{"formula": "CePd2Si2 (tetragonal, CeCu2Si2 structure)", "source": "measured", "magnetic order": "antiferromagnetic"}
{"formula": "Sr2CuO2Cl2 (K2NiF4 type)", "source": "measured", "magnetic order": "antiferromagnetic"}
{"formula": "MnNb2O6", "source": "measured", "magnetic order": "antiferromagnetic"}
{"formula": "La2Sr2MnCoO8 (K2NiF4 type)", "source": "measured", "magnetic order": "ferromagnetic"}
{"formula": "Ni2MnGa (14M martensite)", "source": "measured", "magnetic order": "ferromagnetic"}
{"formula": "La1.28Sr1.72Mn2O7 (bulk)", "source": "measured", "magnetic order": "ferromagnetic"}
{"formula": "GdNi2Fe2B (as-cast, 1/4/1 phase as majority constituent)", "source": "measured", "magnetic order": "ferrimagnetic"}
{"formula": "(NH4)2FeF5(H2O)", "source": "measured", "magnetic order": "antiferromagnetic"}
{"formula": "Bi2Fe(SeO3)2OCl3 (P21/m, powder, monoclinic)", "source": "measured", "magnetic order": "antiferromagnetic"}
{"formula": "CeTiO3 (orthorhombic perovskite)", "source": "measured", "magnetic order": "antiferromagnetic"}
{"formula": "MnO (type-II structure)", "source": "measured", "magnetic order": "antiferromagnetic"}
{"formula": "Zn0.96V0.04O (from room-temperature hysteresis, very weak magnetisation, 298 K)", "source": "measured", "magnetic order": "ferromagnetic"}